Reported measurements

composition & method & density [g/cm³] \\
\hline
ZnSiP2 (chalcopyrite) & experiment & 3.391 \\
Al2O3 (hexagonal) & experiment & 3.96 \\